Values from experiment

## SnTe (298 K)
Lab-measured results
longitudinal speed of sound: 3.23 km/s

## Sn (I41/amd, white, 298 K)
Lab-measured results
longitudinal speed of sound: 3.3 km/s

## Na (cubic, 0 K)
Lab-measured results
longitudinal speed of sound: 3.181 km/s

## BaO (along [100], 293 K)
Lab-measured results
longitudinal speed of sound: 4.6921 km/s

## LiCl (Fm-3m, rock salt, Hill average of measured single-crystal constants, 300 K)
Lab-measured results
longitudinal speed of sound: 5.17 km/s

## CaF2 (Fm-3m, fluorite, Hill average of single-crystal constants, 298 K)
Lab-measured results
longitudinal speed of sound: 6.667 km/s

## FeBO3 (trigonal, Hill average of single-crystal stiffnesses, 298 K)
Lab-measured results
longitudinal speed of sound: 9.385 km/s

## PbMoO4 (298 K)
Lab-measured results
longitudinal speed of sound: 3.83 km/s